Reported measurements

When Cu5Te3 (at 700 nm, weissite, R2, higher of the bireflectance pair) is measured, the reflectance is 30.2 %.
When Ag (at 589 nm, derived from measured n and k) is measured, the reflectance is 94 %.
Researchers measured PtBiTe (Pa-3, at 540 nm, maslovite) and found that its reflectance is 56.1 %.
When Mo (at 12400 nm) is measured, the reflectance is 98.5 %.
When PbFe4O7 (P312, at 650 nm, plumboferrite, lower of two polarisations) is measured, the reflectance is 22.4 %.
When Cu3(CO3)2(OH)2 (at 546 nm, azurite, R2, maximum polarised reflectance, in air) is measured, the reflectance is 9.2 %.
When Bi2Se3 (R-3m, at 640 nm, paraguanajuatite, R2, higher of two polarisations, natural mineral) is measured, the reflectance is 52.2 %.
Researchers measured MnOOH (at 580 nm, manganite (γ), middle principal value) and found that its reflectance is 17 %.
Researchers measured FeCr2O4 (Fd-3m, chromite, spinel, visible light) and found that its reflectance is 13 %.
Researchers measured Sb2S2O (kermesite, rounded value) and found that its reflectance is 25 %.
When AuAgTe4 (P2/c, at 460 nm, sylvanite, in air, minimum reflectance Rp, least principal value) is measured, the reflectance is 41.9 %.
Researchers measured Al (film, at 220 nm, fresh vacuum-deposited surface) and found that its reflectance is 91.5 %.